Values from experiment

Measurements on Mg2SiO4 (Pnma, olivine) yield a longitudinal speed of sound of 8.534 km/s.